Experimental results

[measured] YCo5: Curie temperature = 648 °C
[measured] (NiO)0.317(ZnO)0.165(Fe2O3)0.518 (ceramic, spinel): Curie temperature = 380 °C
[measured] Fe73Co27: Curie temperature = 940 °C
[measured] Fe: Curie temperature = 757 °C
[measured] Ni0.912Si0.088: Curie temperature = 19 °C
[measured] NiZn0.5FeTi0.5O4 (spinel): Curie temperature = 225 °C
[measured] Fe3P (kink, as phase in Fe-P alloy): Curie temperature = 430 °C
[measured] Mg0.2Fe2.8O4 (spinel): Curie temperature = 555 °C
[measured] Fe7Se8 (B8_1 type with ordered vacancies): Curie temperature = 187 °C
[measured] Fe0.28Cr0.72 (solid solution, composition approximate, about 70 wt% Cr): Curie temperature = 0 °C
[measured] Fe2O3 (γ, above the phase transition at 400 °C): Curie temperature = 600 °C
[measured] Fe2O3 (maghemite (γ), most samples invert to hematite below this temperature): Curie temperature = 645 °C
[measured] Ni0.9937Fe0.0063 (polycrystal): Curie temperature = 359 °C
[measured] Ni0.57Pd0.43 (polycrystal, composition percent assumed atomic): Curie temperature = 270 °C
[measured] Fe0.65Ni0.35 (γ, Invar, 36 wt% Ni): Curie temperature = 232 °C
[measured] Li0.5Fe2.25Ga0.25O4 (quenched from 900 °C): Curie temperature = 595 °C